When Cr2GeC (along c) is measured, the linear thermal expansion coefficient is 17.6 10⁻⁶/K.

Researchers measured SiO2 (amorphous, fused quartz tube) and found that its linear thermal expansion coefficient is 0.51 10⁻⁶/K.

Researchers measured CoGa2O4 (Fd-3m, spinel, 293 to 1273 K) and found that its linear thermal expansion coefficient is 9 10⁻⁶/K.

When La0.3Sr0.7CoO3 (perovskite) is measured, the linear thermal expansion coefficient is 26 10⁻⁶/K.